Experimental results

Q: What unit cell has been measured for USb2 (P4/nmm, Cu2Sb type)?
A: a = 4.281 Å, c = 8.759 Å.

Task: give the experimental result for Hf0.487Zr0.513TiO4 (ceramic, low-temperature form, slowly cooled from 1200 C).
Answer: unit cell a = 4.782 Å, b = 5.495 Å, c = 5.035 Å

Task: give the experimental result for (NH4)MgPO4(H2O)6 (struvite).
Answer: unit cell a = 6.09 Å, b = 6.97 Å, c = 11.18 Å

Q: What unit cell has been measured for HLaTiO4 (P4/nmm)?
A: a = 3.72 Å, c = 12.291 Å.

Task: give the experimental result for Cs2(AmO2)2(SO4)3 (P-421m).
Answer: unit cell a = 9.559 Å, c = 8.011 Å

Q: What unit cell has been measured for Cs6Sn2Te6 (monoclinic, 223 K)?
A: a = 17.46 Å, b = 14.33 Å, c = 10.25 Å.

Task: give the experimental result for K3NdSi6O15(H2O)2 (nonstandard Pmcb axis setting).
Answer: unit cell a = 7.279 Å, b = 16.008 Å, c = 15.004 Å

Task: give the experimental result for (BrF2)2GeF6 (monoclinic).
Answer: unit cell a = 5.07 Å, b = 13.83 Å, c = 6.45 Å

Q: What unit cell has been measured for BaBr1.333Cl0.667 (powder, PbCl2 type)?
A: a = 8.203 Å, b = 4.861 Å, c = 9.636 Å.

Q: What unit cell has been measured for TiAs2 (TiAs2 type)?
A: c = 3.478 Å.

Q: What unit cell has been measured for HoBC (powder, tetragonal, annealed at 1500 C)?
A: a = 3.546 Å, c = 46.4 Å.

Task: give the experimental result for Cu (fcc).
Answer: unit cell a = 3.616 Å